formula	quadrupole splitting (measured) [mm/s]
FeS2 (Pa-3, pyrite, pyrite in untreated pyrite/pyrrhotite rock, for Fe)	0.59
EuBa2Fe0.03Cu2.97O7 (powder, doublet B, gamma ray perpendicular to aligned c axis, for Fe, 77 K)	0.66